By experiment, one obtains for MnAlF5 (Ama2, shorter of two Mn-F distances, for Mn-F) a bond length of 2.1 Å. By experiment, one obtains for ZnF2 (rutile type, four of the six M-X bonds, for Zn-F) a bond length of 2 Å. By experiment, one obtains for Na4Sn2Ge4O12(OH)4 (P-1, shortest at Na(2) site, for Na-O) a bond length of 2.3 Å. By experiment, one obtains for Sr2MnO4 (I4/mmm, powder, β, K2NiF4 type, four short bonds of elongated octahedron, for Mn-O) a bond length of 1.9 Å. Measurements on Mn0.92NiGeIn0.08 (for Ge-Mn, 298 K) yield a bond length of 2.8 Å. Measurements on Y3Fe5O12 (Ia-3d, garnet, dodecahedral Y (24c), four longer bonds, for Y-O) yield a bond length of 2.4 Å. Measurements on As2S3 (amorphous, first maximum of radial distribution curve, for As-S) yield a bond length of 2.3 Å. By experiment, one obtains for GdSrAlO4 (apical oxygen, longer than octahedron average, for Al-O, along c) a bond length of 1.9 Å.